Measurements on Rh0.644Ru0.356 (α, annealed at 1400 °C, coexisting with ε) yield a unit cell of a = 3.81 Å. Measurements on HoRu4B4 (I41/acd, powder, LuRu4B4 type, body-centred tetragonal) yield a unit cell of a = 7.44 Å, c = 14.97 Å. Measurements on NaInBP2O8(OH) (monoclinic) yield a unit cell of a = 5.18 Å. By experiment, one obtains for CuAlP2Se6 (trigonal) a unit cell of a = 6.28 Å, c = 19.97 Å. By experiment, one obtains for UAl4 (orthorhombic) a unit cell of a = 4.41 Å, b = 6.27 Å, c = 13.71 Å. By experiment, one obtains for DyCrS3 (orthorhombic) a unit cell of a = 13.75 Å, b = 16.43 Å, c = 3.94 Å. By experiment, one obtains for K3Co(NO2)6 (Fm-3) a unit cell of a = 10.48 Å. By experiment, one obtains for Ti0.05Rh0.95 (Fm-3m, fcc (Rh)) a unit cell of a = 3.81 Å. By experiment, one obtains for Na2LiGd(CO3)3 (Fd-3m, approximate value) a unit cell of a = 14.4 Å. By experiment, one obtains for TiH2 (tetragonal (fct), face-centred tetragonal cell) a unit cell of a = 4.53 Å, c = 4.28 Å. By experiment, one obtains for Fe (α (bcc)) a unit cell of a = 2.86 Å. By experiment, one obtains for Mg3Ce (Fm-3m, D0_3) a unit cell of a = 7.42 Å.